## GaP
Experimental results
cohesive energy: 163 kcal/mol

## Ni (heat of atomization, 300 K)
Experimental results
cohesive energy: 103 kcal/mol

## Pb (atomisation enthalpy at 298 K, 298 K)
Experimental results
cohesive energy: 46 kcal/mol

## Sn (white tin, enthalpy of atomization)
Experimental results
cohesive energy: 72 kcal/mol

## V (0 K)
Experimental results
cohesive energy: 122 kcal/mol

## Lu (P63/mmc, hcp, sublimation enthalpy at 298 K, 298 K)
Experimental results
cohesive energy: 102 kcal/mol

## B
Experimental results
cohesive energy: 131 kcal/mol

## Os (enthalpy of atomization at 300 K, 300 K)
Experimental results
cohesive energy: 187 kcal/mol